Measured properties

ZnTm2S4 (olivine type) by measurement -> unit cell b = 7.734 Å
MnY3AlS7 (P63) by measurement -> unit cell a = 9.626 Å, c = 6.12 Å
K4P2O7(H2O)3 by measurement -> unit cell a = 9.701 Å, b = 10.021 Å, c = 12.056 Å
LiNi0.78Co0.1Mn0.1Cr0.02O2 (R-3m, powder, α-NaFeO2 type) by measurement -> unit cell a = 2.87 Å, c = 14.187 Å
LaNiBN (tetragonal) by measurement -> unit cell c = 7.59 Å
Al (Fm-3m, film, fcc) by measurement -> unit cell a = 4.035 Å
Ca15(CBN)6(C2)2F2 (cubic) by measurement -> unit cell a = 16.536 Å
B6O by measurement -> unit cell a = 5.367 Å, c = 12.325 Å
Cr2CdS4 (spinel) by measurement -> unit cell a = 10.21 Å
In2O3 (film, cubic, Eu-doped, 0.5 at% Eu/In in spray solution) by measurement -> unit cell a = 10.142 Å
Pb3Nd(PO4)3 (I-43d, powder, eulytite) by measurement -> unit cell a = 10.315 Å
Rb0.75Mn0.75Ti1.25O4 by measurement -> unit cell a = 3.934 Å, b = 15.918 Å, c = 2.933 Å